Reported measurements

Researchers measured Ga (sublimation enthalpy at 298 K, 298 K) and found that its cohesive energy is 2.8 eV per atom.
When Si (bulk 3D crystal) is measured, the cohesive energy is 4.6 eV per atom.
Researchers measured Ir (tabulated as surface binding energy, taken equal to cohesive energy) and found that its cohesive energy is 6.9 eV per atom.
Researchers measured Ga and found that its cohesive energy is 2.8 eV per atom.
When AlAs (bulk 3D crystal) is measured, the cohesive energy is 3.8 eV per atom.
When V (sublimation heat at 300 K, 300 K) is measured, the cohesive energy is 5.3 eV per atom.
Researchers measured K (0 K) and found that its cohesive energy is 0.93 eV per atom.
Researchers measured I (standard enthalpy of atomisation) and found that its cohesive energy is 1.1 eV per atom.
When K (sublimation energy at room temperature, 298 K) is measured, the cohesive energy is 0.86 eV per atom.
Researchers measured Cs (sublimation enthalpy) and found that its cohesive energy is 0.82 eV per atom.
When Zn (P63/mmc, hcp, corrected for zero-point energy) is measured, the cohesive energy is 1.4 eV per atom.
Researchers measured Ag (sublimation enthalpy) and found that its cohesive energy is 2.9 eV per atom.
When Ru is measured, the cohesive energy is 6.6 eV per atom.
Researchers measured Eu and found that its cohesive energy is 1.8 eV per atom.
Researchers measured Ir (heat of sublimation) and found that its cohesive energy is 6.9 eV per atom.
Researchers measured ThS (heat of atomization) and found that its cohesive energy is 6.5 eV per atom.